Laboratory data

Measurements on Tl1.6Ca1.8Ba2Cu3.1O10.1 (body-centred tetragonal Tl2223) yield a unit cell of a = 3.822 Å, c = 36.26 Å.

By experiment, one obtains for ZrSe3 (ZrSe3 type) a unit cell of a = 5.411 Å, b = 3.749 Å, c = 9.444 Å.